Reported measurements

Experiment gives AlN (ceramic, hot pressed, typical value) a Poisson's ratio of 0.25.